Values from experiment

By experiment, one obtains for IrP3 (Im-3, skutterudite, 298 K) a unit cell of a = 8.015 Å.

By experiment, one obtains for Si3N4 (P31c, α) a unit cell of a = 7.758 Å, c = 5.623 Å.

By experiment, one obtains for CeTe2 (P4/nmm, Cu2Sb type) a unit cell of a = 4.52 Å, c = 9.12 Å.

By experiment, one obtains for MgSiO3 (orthoenstatite) a unit cell of a = 18.2 Å, b = 8.86 Å, c = 5.2 Å.

By experiment, one obtains for SrSe (cF8) a unit cell of a = 6.23 Å.

Measurements on BaMoO3 (perovskite) yield a unit cell of a = 4.04 Å.

By experiment, one obtains for Gd2Si2O7 (E-type) a unit cell of b = 5.073 Å, c = 8.33 Å.

By experiment, one obtains for Ca(BO2)2 (Pnca setting) a unit cell of a = 6.205 Å, b = 11.586 Å, c = 4.275 Å.